Experimental results

According to lab measurements, Fe (α, for N) has a diffusion prefactor D0 of 0.014 cm²/s.
In the laboratory, Au (Fm-3m, fcc, for Au) shows a diffusion prefactor D0 of 0.04 cm²/s.
According to lab measurements, Fe (interdiffusion, 0 at.% Zn, for Zn, 1068 to 1169 K) has a diffusion prefactor D0 of 60 cm²/s.
According to lab measurements, InSb (concentration dependence not taken into account, Q 1.75 eV, for Cd) has a diffusion prefactor D0 of 1.26 cm²/s.
According to lab measurements, Ni (low concentration, for Ti) has a diffusion prefactor D0 of 0.86 cm²/s.
In the laboratory, Cu (fcc, dilute limit, for T) shows a diffusion prefactor D0 of 0.0061 cm²/s.
According to lab measurements, Si (interstitial Fe, intrinsic diffusion without ion pairing, for Fe) has a diffusion prefactor D0 of 0.001 cm²/s.
According to lab measurements, Pu (ε, chemical diffusion, 0.48-2.6 at% Ga, for Ga) has a diffusion prefactor D0 of 0.00053 cm²/s.
According to lab measurements, Nb (dilute limit, for T) has a diffusion prefactor D0 of 0.00044 cm²/s.
In the laboratory, Pb (for Ag, 398 to 598 K) shows a diffusion prefactor D0 of 0.046 cm²/s.
According to lab measurements, Ni (for Ge, 939 to 1675 K) has a diffusion prefactor D0 of 2.1 cm²/s.
According to lab measurements, Se (for Tl, 490 K) has a diffusion prefactor D0 of 1.4e-06 cm²/s.
According to lab measurements, Ni (interdiffusion, dilute limit, for Cu, 1038 to 1339 K) has a diffusion prefactor D0 of 0.4 cm²/s.
According to lab measurements, TiC (for Ti) has a diffusion prefactor D0 of 14300 cm²/s.
In the laboratory, Bi2Se3 (for Sb) shows a diffusion prefactor D0 of 0.0018 cm²/s.
In the laboratory, W (for Y, 1473 to 1873 K) shows a diffusion prefactor D0 of 0.0067 cm²/s.